Measured properties

Task: give the experimental result for Ga4GeO8 (C2/m, α, mean in GeO6 octahedron, for Ge-O).
Answer: bond length 1.93 Å